{"formula": "ThO2 (effective Richardson value)", "source": "measured", "work function [eV]": 2.6}
{"formula": "BeO (alpha, 1400 K)", "source": "measured", "work function [eV]": 3.8}
{"formula": "Sn (β)", "source": "measured", "work function [eV]": 4.39}
{"formula": "WS2 (effective work function of 2D material layer, surface not stated clean)", "source": "measured", "work function [eV]": 4.54}